Some typical values of the band gap are 0 eV for Ru2Y and 0 eV for YMo6S8.